Measured properties

## BaTiO3 (perovskite, approximate, cubic to tetragonal)
Lab-measured results
ferroelectric Curie temperature: 130 °C

## BaBi8Ti7O27 (ceramic)
Lab-measured results
ferroelectric Curie temperature: 500 °C

## Pb(In0.075Mg0.1833Nb0.4417Ti0.3)O3 (Mn-doped)
Lab-measured results
ferroelectric Curie temperature: 161 °C

## PbTiO3 (ceramic, perovskite, practical ceramic, possibly modified)
Lab-measured results
ferroelectric Curie temperature: 490 °C

## Ba0.85(Bi0.5Li0.5)0.15TiO3 (approximate value)
Lab-measured results
ferroelectric Curie temperature: 45 °C

## CsH2PO4
Lab-measured results
ferroelectric Curie temperature: -122 °C

## Bi0.47Na0.47Ba0.06TiO3 (ceramic, 001-textured 87%, Bi0.5Na0.5TiO3 template)
Lab-measured results
ferroelectric Curie temperature: 294 °C

## (K0.5Na0.5)0.98Li0.02NbO3
Lab-measured results
ferroelectric Curie temperature: 430 °C

## Bi7Ti4NbO21 (ceramic, Bi3TiNbO9-Bi4Ti3O12 intergrowth, upper of two dielectric anomalies)
Lab-measured results
ferroelectric Curie temperature: 847 °C

## BaTiO3 (P4mm, tetragonal perovskite)
Lab-measured results
ferroelectric Curie temperature: 132 °C

## KSr2Nb5O15 (tetragonal tungsten bronze)
Lab-measured results
ferroelectric Curie temperature: 155 °C

## KTa0.67Nb0.33O3 (under 2.5 kV/cm bias)
Lab-measured results
ferroelectric Curie temperature: 4 °C

## Fe3B7O13I (boracite, improper ferroelectric)
Lab-measured results
ferroelectric Curie temperature: 72 °C

## BaTiO3 (perovskite, approximate, paraelectric-ferroelectric transition)
Lab-measured results
ferroelectric Curie temperature: 120 °C

## KNbO3 (cubic to tetragonal, on cooling)
Lab-measured results
ferroelectric Curie temperature: 435 °C

## LiNbO3 (grown from Li-rich melt, maximum lithium content)
Lab-measured results
ferroelectric Curie temperature: 1190 °C

## KNbO3 (orthorhombic)
Lab-measured results
ferroelectric Curie temperature: 435 °C

## NH4LiSO4 (Pna21, II, upper transition, phase II to I)
Lab-measured results
ferroelectric Curie temperature: 186 °C

## Bi0.52Pb0.48Mg0.091Ti0.571Fe0.156Sc0.182O3
Lab-measured results
ferroelectric Curie temperature: 450 °C

## PbZrO3 (quoted as Curie temperature, antiferroelectric below it)
Lab-measured results
ferroelectric Curie temperature: 230 °C

## Sr2Bi4Ti5O18 (layer-structure oxide)
Lab-measured results
ferroelectric Curie temperature: 285 °C

## (Na2O)8.0(BaO)41.0(Nb2O5)51.0 (peak temperature on heating)
Lab-measured results
ferroelectric Curie temperature: 568 °C

## LiNbO3 (approximate; varies strongly with melt stoichiometry)
Lab-measured results
ferroelectric Curie temperature: 1150 °C

## SrBi2Nb2O9 (approximate)
Lab-measured results
ferroelectric Curie temperature: 420 °C

## Bi0.5Na0.5TiO3 (perovskite, approximate)
Lab-measured results
ferroelectric Curie temperature: 320 °C

## Sr0.75Ba0.25Nb2O6
Lab-measured results
ferroelectric Curie temperature: 60 °C

## RbHSO4
Lab-measured results
ferroelectric Curie temperature: -15 °C

## LiTaO3 (trigonal)
Lab-measured results
ferroelectric Curie temperature: 610 °C

## Na0.5Bi2.5Nb2O9 (ceramic, bismuth layer structure (m=2))
Lab-measured results
ferroelectric Curie temperature: 770 °C

## BaTiO3 (ceramic, oxalate powder, grain size 4.3 um)
Lab-measured results
ferroelectric Curie temperature: 130 °C

## K0.5Bi0.5TiO3 (ceramic, relaxor, permittivity maximum at 100 kHz)
Lab-measured results
ferroelectric Curie temperature: 374 °C

## PbBi2Nb2O9 (layer-structure oxide, ferroelectricity marked uncertain)
Lab-measured results
ferroelectric Curie temperature: 550 °C